Laboratory data

| composition | resistivity [μΩ cm], measured |
|---|---|
| FeAl3 (orthorhombic) | 100 |
| Ag0.899Pd0.101 (293 K) | 5.8 |
| Ag (fcc, high purity, annealed at 400 C, 293 K) | 1.59 |
| Au0.8294Pd0.1706 (293 K) | 8.17 |
| Ni (conductivity, high purity, 300 K) | 6.85 |
| U3Si (673 K) | 72 |
| Pr (ideal, residual resistivity subtracted, 80 K) | 23 |
| Pb (electrical conductivity, 293 K) | 22.2 |
| Be (273 K) | 2.78 |
| Pb (293 K) | 22.1 |
| Ag (300 K) | 1.66 |
| Be (printed as conductivity, 273 K) | 2.8 |
| W (1300 K) | 33 |
| Sn (195 K) | 8.8 |
| Ti (polycrystal, commercially pure, JIS grade 2, 298 K) | 48 |
| Pu0.973Ga0.027 (δ, 298 K) | 109 |